Q: What bulk modulus has been measured for NiAl?
A: 166 GPa.

Q: What bulk modulus has been measured for TlCdF3 (Pm-3m, cubic perovskite, adiabatic, from single-crystal elastic constants, 298 K)?
A: 60 GPa.